By experiment, one obtains for GaSb (300 K) a zone-centre TO phonon of 230 cm⁻¹.

Measurements on Ga0.47In0.53As (InAs-like mode, epitaxial layer) yield a zone-centre TO phonon of 229 cm⁻¹.